Laboratory data

| composition | melting point [°C], experimental |
|---|---|
| InCl | 211 |
| Cr23C6 (complex cubic) | 1550 |
| CrCl2 (Pnnm, orthorhombic) | 815 |
| MgO (fused magnesia grain) | 2800 |